Measured properties

| formula | unit cell, measured |
|---|---|
| MnFe2O4 (Fd-3m, ceramic, spinel, fired at 1330 C in CO2/H2 = 100, reducing) | a = 8.509 Å |
| NiI2 (R-3m, CdCl2 type) | a = 3.892 Å |
| MoS2 (P63/mmc, molybdenite) | a = 3.14 Å, c = 12.3 Å |
| TlS (I4/mcm, polycrystal, TlSe type) | a = 7.77 Å, c = 6.79 Å |
| KI | a = 7.066 Å |
| Mo6S6Br2 | a = 9.55 Å, c = 10.36 Å |
| FeCr2S4 (Fd-3m, daubreeite, spinel type, 298 K) | a = 9.966 Å |
| LiVS2 | a = 3.38 Å, c = 6.138 Å |
| TaBe2 (Fd-3m, MgCu2 type) | a = 6.51 Å |
| Bi2S3 (orthorhombic) | b = 11.17 Å, c = 11.35 Å |
| In2Si2O7 | a = 6.624 Å, b = 8.596 Å, c = 4.702 Å |
| Li0.503Al0.497 (Fd-3m, B32 (NaTl type)) | a = 6.371 Å |